Reported measurements

composition, source, unit cell
"CuBr (F-43m, cubic)", measured, a = 5.68 Å
Ag (fcc), measured, a = 4.07 Å